Experimental results

formula, source, Curie-Weiss temperature [K]
"YBa2(Cu0.91Fe0.09)3O6.1 (quenched sample, at 50 Oe, fit with temperature-independent term)", experimental, -1
CrSb2 (fit over 300-800 K), experimental, -500
"Sr(Cu0.96Zn0.04)2O3 (approximate, Curie-Weiss fit 15-30 K)", experimental, -2
"Pb0.92Mn0.08Se (Fm-3m, NaCl type, Curie-Weiss fit 300-650 K)", experimental, 20
"Fe0.99O (Curie-Weiss fit, 970-1500 K)", experimental, -40
TbP, experimental, 3
"Li2IrO3 (C2/m, α)", experimental, -33
Er (in the basal plane), experimental, 32
"CeIn3 (Pm-3m, AuCu3 type, average of values, high-temperature Curie-Weiss fit)", experimental, -54
"GdCu4Al (P6/mmm, CaCu5 type)", experimental, -1.3
K2MnO4, experimental, -7
V3O7 (C2/c), experimental, 4